Q: What unit cell has been measured for TbSc3(BO3)4 (R-3, calcite-type superstructure, nominal starting composition)?
A: a = 4.77 Å, c = 15.48 Å.

Task: give the experimental result for MnTa3S6 (P6322, powder, ordered 2s-NbS2 superstructure).
Answer: unit cell a = 5.76 Å, c = 12.7 Å

Task: give the experimental result for Ca10(PO4)6Cl2 (apatite).
Answer: unit cell a = 9.64 Å, c = 6.76 Å

Task: give the experimental result for WTe2 (orthorhombic WTe2 type).
Answer: unit cell a = 6.28 Å

Task: give the experimental result for Nb2C (α, orthorhombic).
Answer: unit cell a = 12.36 Å, b = 10.89 Å, c = 4.96 Å

Task: give the experimental result for AgAlSnSe4 (tetragonal).
Answer: unit cell a = 5.88 Å, c = 10.71 Å

Q: What unit cell has been measured for KMnBP2O8(H2O)3 (hexagonal)?
A: c = 15.93 Å.

Task: give the experimental result for Cu2BaSnSe4 (orthorhombic).
Answer: unit cell a = 11.1 Å

Q: What unit cell has been measured for Pb3Sn4FeSb2S14 (cylindrite)?
A: a = 11.73 Å, b = 5.79 Å, c = 5.8 Å.

Q: What unit cell has been measured for Fe26Cr14C7 (cubic)?
A: a = 8.95 Å.

Q: What unit cell has been measured for GaAs (F-43m, zincblende)?
A: a = 5.65 Å.

Task: give the experimental result for LiH (fcc).
Answer: unit cell a = 4.08 Å

Q: What unit cell has been measured for SiC (α)?
A: a = 3.07 Å.

Task: give the experimental result for BaSnF4 (powder).
Answer: unit cell a = 4.36 Å

Task: give the experimental result for NaF (fcc, extrapolated from room temperature to static limit, zero-point motion removed, 0 K).
Answer: unit cell a = 4.58 Å

Q: What unit cell has been measured for CeYb3S6 (monoclinic, unique axis c (gamma angle given))?
A: a = 10.93 Å.

Task: give the experimental result for Ag0.934Sn0.066 (291 K).
Answer: unit cell a = 4.1 Å

Task: give the experimental result for BP (zincblende, 298 K).
Answer: unit cell a = 4.54 Å

Q: What unit cell has been measured for InS (InS type, Pmnn setting)?
A: a = 3.94 Å, b = 4.44 Å, c = 10.64 Å.

Task: give the experimental result for BaTi0.75Pt0.25O3 (hexagonal).
Answer: unit cell a = 5.71 Å, c = 14.02 Å

Task: give the experimental result for Sm4S3(Si2O7).
Answer: unit cell c = 13.87 Å

Task: give the experimental result for KNbO3 (orthorhombic).
Answer: unit cell a = 3.97 Å, b = 5.69 Å, c = 5.72 Å

Q: What unit cell has been measured for CrAs (MnP type)?
A: a = 6.22 Å, c = 3.49 Å.

Task: give the experimental result for Cs0.7Ti1.825O4 (lepidocrocite type).
Answer: unit cell a = 3.83 Å, b = 17 Å, c = 2.96 Å